Experimental results

Task: give the experimental result for ZnO (film, dc reactive magnetron sputtered film).
Answer: band gap 3.28 eV

Task: give the experimental result for SiO2 (amorphous, film, gate dielectric).
Answer: band gap 9.1 eV

Task: give the experimental result for MgGeP2 (F-43m, sphalerite).
Answer: band gap 2.0 eV

Task: give the experimental result for GaP (300 K).
Answer: band gap 2.3 eV

Q: What band gap has been measured for InAs (300 K)?
A: 0.34 eV.

Task: give the experimental result for GaTe (monoclinic, direct).
Answer: band gap 1.8 eV

Q: What band gap has been measured for PbO (P4/nmm, tetragonal)?
A: 2.07 eV.

Task: give the experimental result for Xe (solid).
Answer: band gap 9.33 eV

Task: give the experimental result for CuHgSCl (orthorhombic, 298 K).
Answer: band gap 1.52 eV

Q: What band gap has been measured for SrSi2O2N2?
A: 5.88 eV.

Task: give the experimental result for Ga2S3.
Answer: band gap 2.8 eV

Task: give the experimental result for Mg0.37Zn0.63O (P63mc, film, wurtzite).
Answer: band gap 4.28 eV